{"formula": "La0.1Y0.26Ca0.46Sr0.18MnO3 (300 K)", "source": "lab-measured", "unit cell": "a = 5.386 Å, b = 5.369 Å, c = 7.55 Å"}
{"formula": "ErNi2.5Ga2.5 (HoNi2.6Ga2.4 type)", "source": "lab-measured", "unit cell": "a = 8.82 Å, c = 4.07 Å"}